Experimental results

Q: What density has been measured for BaI2 (Pnma, C23)?
A: 5.15 g/cm³.

Q: What density has been measured for O3 (solid)?
A: 1.73 g/cm³.

Task: give the experimental result for SiO2 (low cristobalite (tetragonal)).
Answer: density 2.3 g/cm³

Q: What density has been measured for LaAl?
A: 5.145 g/cm³.

Task: give the experimental result for Lu3Al5O12 (Ia-3d, garnet).
Answer: density 6.7 g/cm³

Q: What density has been measured for ZnS?
A: 4.05 g/cm³.

Q: What density has been measured for Fe0.2Mo0.8As (Pnma, MnP type)?
A: 8.53 g/cm³.

Q: What density has been measured for ZrB?
A: 6.48 g/cm³.